{"formula": "NaAlSi2O6(H2O) (analcime, monoclinic, calculated from monoclinic unit cell)", "source": "measured", "density [g/cm³]": 2.27}
{"formula": "Pb2O3 (monoclinic)", "source": "measured", "density [g/cm³]": 10.05}
{"formula": "Mg(OH)2 (brucite, listed as specific gravity)", "source": "measured", "density [g/cm³]": 2.39}
{"formula": "Cu (printed as specific gravity)", "source": "measured", "density [g/cm³]": 8.93}